Laboratory data

## K5CoW12O40 (for Co, 300 K)
Lab-measured results
effective paramagnetic moment: 5.07 μB

## TbNiSi (Pnma, TiNiSi type, for Tb)
Lab-measured results
effective paramagnetic moment: 9.83 μB

## UPdSn (P63mc, powder, GaGeLi type, randomly oriented powder, modified Curie-Weiss fit, for U)
Lab-measured results
effective paramagnetic moment: 3.1 μB

## CrBr3 (Curie-Weiss fit above about 100 K, for Cr)
Lab-measured results
effective paramagnetic moment: 3.85 μB

## N2H6FeF5 (powder, Curie-Weiss fit above 320 K, for Fe)
Lab-measured results
effective paramagnetic moment: 5.95 μB

## VSe (P63/mmc, NiAs type, for V)
Lab-measured results
effective paramagnetic moment: 4.08 μB

## Gd (apparent moment at ordinary temperatures, for Gd)
Lab-measured results
effective paramagnetic moment: 7.95 μB

## MnP (for Mn, 400 to 600 K)
Lab-measured results
effective paramagnetic moment: 2.85 μB

## Fe3C (Pnma, cementite, D0_11, for Fe)
Lab-measured results
effective paramagnetic moment: 3.89 μB

## Y3Co11B4 (for Co)
Lab-measured results
effective paramagnetic moment: 2.31 μB

## Pr2(SO4)3 (Curie-Weiss fit above liquid nitrogen temperature, to 374 K, for Pr)
Lab-measured results
effective paramagnetic moment: 3.64 μB

## Pr (α, paramagnetic state, for Pr, 298 K)
Lab-measured results
effective paramagnetic moment: 3.56 μB

## Tm (for Tm, 60 to 300 K)
Lab-measured results
effective paramagnetic moment: 7.6 μB

## Li2NiF4 (for Ni)
Lab-measured results
effective paramagnetic moment: 3.18 μB

## Pr2(SO4)3(H2O)8 (for Pr, 300 K)
Lab-measured results
effective paramagnetic moment: 3.4 μB

## Cs2VOCl4(H2O) (for V, 298 K)
Lab-measured results
effective paramagnetic moment: 1.73 μB